Table 9. Bandgap of some solids
Material	$E_g$ (eV)
cerium scandate	2.91
Ce4Si3S12	2.38
cerium (Ce)	0
CeMg	0